- MgSiO3 (enstatite (orthopyroxene), mineral, 0-12 mol% Fe silicate): unit cell (measured) a = 18.22 Å, b = 8.81 Å, c = 5.21 Å
- Cu2S (chalcocite, monoclinic, pseudo-orthorhombic cell, Z = 96): unit cell (measured) a = 11.82 Å, b = 27.05 Å, c = 13.43 Å